Experimental results

| composition | unit cell, experimental |
|---|---|
| Pu2O2S (P-3m1, A-type rare earth oxide) | a = 3.927 Å, c = 6.768 Å |